Laboratory data

CdSe (α, from vapour pressure at 813-1013 K, 298.15 K) | lab-measured | standard entropy 90.9 J/(mol K)